Experimental results

As measured, PbS (Fm-3m, galena) is found to have a bulk modulus of 59.3 GPa.
As measured, Mg0.4Fe1.6SiO4 (Fd-3m, ringwoodite (spinel), anhydrous, from compression, K' fixed at 4.8) is found to have a bulk modulus of 205 GPa.
Y was studied experimentally, and its bulk modulus equals 40 GPa.
As measured, Ba6Er2Al4O15 (ceramic, about 96% dense ceramic, 298 K) is found to have a bulk modulus of 70.3 GPa.
As measured, IrTe2 is found to have a bulk modulus of 126 GPa.
Al (298 K) was studied experimentally, and its bulk modulus equals 73.16 GPa.
SiO2 (P42/mnm, stishovite, adiabatic) was studied experimentally, and its bulk modulus equals 305 GPa.
As measured, Zn (polycrystal, 293 K) is found to have a bulk modulus of 69.7 GPa.
Gd2O3 (C-type cubic, Birch-Murnaghan fit with B0' = 13.9) was studied experimentally, and its bulk modulus equals 118 GPa.
SiO2 (P42/mnm, stishovite, isothermal, 300 K) was studied experimentally, and its bulk modulus equals 309.9 GPa.
As measured, Bi (rhombohedral) is found to have a bulk modulus of 31.5 GPa.
MgO (Fm-3m, periclase, adiabatic) was studied experimentally, and its bulk modulus equals 162.2 GPa.
As measured, FeS is found to have a bulk modulus of 73 GPa.
Fe3C (cementite, ferromagnetic state, isothermal, 300 K) was studied experimentally, and its bulk modulus equals 179.4 GPa.
As measured, Mg2SiO4 (forsterite, adiabatic) is found to have a bulk modulus of 128 GPa.
As measured, Pb0.9823Tl0.0177 (from single-crystal elastic constants, 77 K) is found to have a bulk modulus of 47.9 GPa.